Experimental results

- Cr3P (incongruent (peritectic)): melting point (experimental) 1510 °C
- TiSb2 (incongruent, peritectic): melting point (experimental) 1010 °C
- S (monoclinic, approximate, freezing on cooling at 1 bar): melting point (experimental) 120 °C
- Bi2O3 (δ, approximate): melting point (experimental) 830 °C
- CrCl3(H2O)6 ([CrCl2(H2O)4]Cl·2H2O, green, rhombic): melting point (experimental) 83 °C
- CaCN2 (R-3m, F5_1): melting point (experimental) 1340 °C
- Li3ZrF7 (α): melting point (experimental) 662 °C
- Pb3O2Br2: melting point (experimental) 712 °C